Experimental results

Ni3Ti (298 K) by measurement -> heat capacity 93.5 J/(mol K)
As2O3 by measurement -> heat capacity 105.7 J/(mol K)
Re (300 K) by measurement -> heat capacity 25.3 J/(mol K)
Ni (mean over the range, 273 to 373 K) by measurement -> heat capacity 27 J/(mol K)
Al (99.99% purity, mean over 0-100 C, 273 to 373 K) by measurement -> heat capacity 24.7 J/(mol K)
Sm2(SO4)3(H2O)8 (298.15 K) by measurement -> heat capacity 606.8 J/(mol K)
ZnO (298 K) by measurement -> heat capacity 40.28 J/(mol K)
Pb (Fm-3m, fcc) by measurement -> heat capacity 26 J/(mol K)
RbClO3 (298 K) by measurement -> heat capacity 103.2 J/(mol K)
Ir (mean over 0-100 °C, 273 to 373 K) by measurement -> heat capacity 25 J/(mol K)
K2SO4 (Pnma, arcanite, orthorhombic, 298 K) by measurement -> heat capacity 129.9 J/(mol K)
Mg (mean value from 0 C) by measurement -> heat capacity 25.4 J/(mol K)